Laboratory data

composition, source, magnetic order
"Pr0.92Mn1.08O3 (powder, with weak ferromagnetic moment)", experimental, antiferromagnetic